Laboratory data

formula & method & cohesive energy [kJ/mol] \\
\hline
Ge (enthalpy of atomisation) & experiment & 374.5 \\